Reported measurements

## PbMoO4 (scheelite, 298 K)
Lab-measured results
refractive index: 2.26

## SiC (at 589.5 nm, 15R, along c, 300 K)
Lab-measured results
refractive index: 2.69

## Pb (at 630 nm)
Lab-measured results
refractive index: 1.97

## Ag (at 2250 nm)
Lab-measured results
refractive index: 0.77